[measured] CaMg(CO3)2 (trigonal, Hill average of single-crystal stiffnesses, 298 K): transverse speed of sound = 3.994 km/s
[measured] NaBr (along [111], 293 K): transverse speed of sound = 2.01 km/s
[measured] Si (cubic, 0 K): transverse speed of sound = 5.344 km/s
[measured] SrO (Hill average of single-crystal elastic constants, 160 K): transverse speed of sound = 3.548 km/s
[measured] Mg1.86Fe0.14SiO4 (olivine, displacement along [001], along [110]): transverse speed of sound = 4.644 km/s
[measured] CsBr (Pm-3m, CsCl type, Hill average of single-crystal constants, 286 K): transverse speed of sound = 1.413 km/s
[measured] W (cubic, along [100], 298 K): transverse speed of sound = 2.81 km/s
[measured] NaCl (Fm-3m, halite): transverse speed of sound = 2.58 km/s
[measured] Mg2SiO4 (forsterite, displacement along [010], along [001]): transverse speed of sound = 4.569 km/s
[measured] MgAl2O4 (Fd-3m, spinel, natural ordered spinel, isotropic average from single-crystal elastic constants, 298 K): transverse speed of sound = 5.502 km/s
[measured] Mg0.85Fe0.15SiO3 (orthopyroxene, displacement along [0-11], along [011]): transverse speed of sound = 4.549 km/s
[measured] KAl3Si3O10(OH)2 (muscovite, displacement along [1-10], along [110]): transverse speed of sound = 4.86 km/s
[measured] CaSiO3 (wollastonite): transverse speed of sound = 4.26 km/s
[measured] Nb0.68Ti0.32 (annealed 16 h at 1300 C, 4.2 K): transverse speed of sound = 2.11 km/s
[measured] SiO2 (α, isotropic average): transverse speed of sound = 4.13 km/s
[measured] CaMgSi2O6 (diopside, displacement along [010], along [001]): transverse speed of sound = 4.51 km/s
[measured] CaAl2Si2O8 (anorthite): transverse speed of sound = 3.8 km/s
[measured] Mg2SiO4 (polycrystal, β, 298 K): transverse speed of sound = 5.596 km/s
[measured] H2O (polycrystal, ice, natural ice sheet, field measurement, 244.75 K): transverse speed of sound = 1.93 km/s
[measured] Ag (cubic, 0 K): transverse speed of sound = 1.73 km/s
[measured] Cr (cubic, 0 K): transverse speed of sound = 4.076 km/s
[measured] MgO (Fm-3m, rock salt, Hill average of single-crystal elastic constants, 300 K): transverse speed of sound = 6.049 km/s
[measured] Mg2SnO4 (Fd-3m, polycrystal, spinel): transverse speed of sound = 3.91 km/s
[measured] LiNbO3 (propagation along y, polarised along x, along y): transverse speed of sound = 3.9404 km/s
[measured] Al2O3 (R-3c, polycrystal, α-corundum structure, bulk density 3.972 g/cm3): transverse speed of sound = 6.37 km/s
[measured] LiIO3 (α, hexagonal, displacement along X, not piezoelectrically active, along c): transverse speed of sound = 2 km/s
[measured] MgSiO3 (enstatite (pyroxene)): transverse speed of sound = 4.87 km/s
[measured] Hg2Cl2 (tetragonal, isotropic Hill average from single-crystal constants, 298 K): transverse speed of sound = 0.978 km/s
[measured] TeO2 (paratellurite, polarised along [010], along [100], 293 K): transverse speed of sound = 3.317 km/s
[measured] SrO (Hill average of single-crystal elastic constants, 300 K): transverse speed of sound = 3.43 km/s
[measured] MgAl5.2O8.8 (Fd-3m, spinel, displacement along [1-10], along [110]): transverse speed of sound = 4.473 km/s
[measured] KCl (along [111], 293 K): transverse speed of sound = 2.59 km/s